Measured properties

[experimental] Re2O7 (298 K): formation enthalpy = -1250 kJ/mol
[experimental] Mg7Si2O8(OH)6 (phase A, 298 K): formation enthalpy = -7130 kJ/mol
[experimental] Li2Se (Fm-3m, CaF2 structure (C1), 298 K): formation enthalpy = -417 kJ/mol
[experimental] Rb2O2 (298 K): formation enthalpy = -472 kJ/mol
[experimental] PrCl3(H2O)7 (298 K): formation enthalpy = -3181 kJ/mol
[experimental] N2H4(HCl)2 (solid, 298 K): formation enthalpy = -367 kJ/mol
[experimental] AgMg (β-brass type, 273 K): formation enthalpy = -36.9 kJ/mol
[experimental] PbCO3 (Pnma, cerussite, 298 K): formation enthalpy = -700 kJ/mol
[experimental] As2S3 (orpiment, 298 K): formation enthalpy = -83 kJ/mol
[experimental] Ni2Ge: formation enthalpy = -110.1 kJ/mol
[experimental] GaSb (F-43m, zincblende, 298 K): formation enthalpy = -41.6 kJ/mol
[experimental] BaS (Fm-3m, NaCl type (B1), 298 K): formation enthalpy = -440 kJ/mol
[experimental] PbO2 (rutile, 298 K): formation enthalpy = -277 kJ/mol
[experimental] SnBr2 (298 K): formation enthalpy = -243.5 kJ/mol
[experimental] PbO (red tetragonal): formation enthalpy = -219.1 kJ/mol
[experimental] CuSO4(H2O)5 (II): formation enthalpy = -2279.7 kJ/mol